Reported measurements

Task: give the experimental result for ZrN (half of normal resistance lost).
Answer: superconducting temperature 9.5 K

Q: What superconducting temperature has been measured for InSb (metallic high-pressure form, metastable, retained at ambient pressure after cooling under pressure)?
A: 1.89 K.

Q: What superconducting temperature has been measured for RbC8?
A: 0.025 K.

Task: give the experimental result for Bi2Sr2CaCu2O8 (Bi-2212, approximate).
Answer: superconducting temperature 80 K